Reported measurements

[experimental] Si (300 K): electron mobility = 1450 cm²/(V s)
[experimental] Bi2S2.91Cl0.09 (polycrystal, 2.2e+19 carriers per cm³, orthorhombic, n-type, textured, perpendicular to pressing direction, 298 K): electron mobility = 36.3 cm²/(V s)
[experimental] SiC (P63mc, film, 4H, n-type epilayer, 300 K): electron mobility = 948 cm²/(V s)
[experimental] Sr8Al9Ga7Si30 (7e+20 carriers per cm³, type VIII clathrate, 298 K): electron mobility = 24 cm²/(V s)
[experimental] GaN (film, NH3-MBE layer on freestanding GaN, dislocation density 2e6 cm-2, 298 K): electron mobility = 1265 cm²/(V s)
[experimental] MnO (photoelectrons, undoped, approximate value, Hall, 300 K): electron mobility = 10 cm²/(V s)
[experimental] Si (drift, 77 K): electron mobility = 20000 cm²/(V s)
[experimental] CdSe (298 K): electron mobility = 650 cm²/(V s)